Values from experiment

In the laboratory, AlSb (F-43m, zincblende, conductivity, 300 K) shows a hole mass of 0.4 m_e. In the laboratory, PbSe (L valley, longitudinal, 298 K) shows a hole mass of 0.095 m_e. In the laboratory, Ge (split-off, 30 K) shows a hole mass of 0.095 m_e. According to lab measurements, GaN (4 K) has a hole mass of 0.6 m_e. In the laboratory, GaSb (mean over directions, light holes) shows a hole mass of 0.052 m_e. According to lab measurements, Ge (light holes, 300 K) has a hole mass of 0.043 m_e. According to lab measurements, PbTe (Fm-3m, rock-salt, longitudinal) has a hole mass of 0.28 m_e. According to lab measurements, GaP (zincblende, along [100], light holes, 300 K) has a hole mass of 0.17 m_e. In the laboratory, PbSe (fcc, transverse) shows a hole mass of 0.0465 m_e. According to lab measurements, GaAs (300 K) has a hole mass of 0.51 m_e. According to lab measurements, TlCl (Pm-3m, CsCl structure, polaron mass, X point, along perpendicular) has a hole mass of 0.98 m_e. In the laboratory, GaAs (average over directions, light holes) shows a hole mass of 0.07 m_e.